Band gap
- Lu3Al5O12: 7.0 eV
- Sr3AlSb3: 0.7 eV
- Al2SiO5: 9.4 eV
- Sr3Al2O6: 6.3 eV
- AlP: 2.45 eV
- Al3Nb: 0 eV
- Mg3Al2Si3O12: 8.7 eV
- TiAl3: 0 eV
- CaGdAlO4: 4.5 eV
- YbAlB4: 0 eV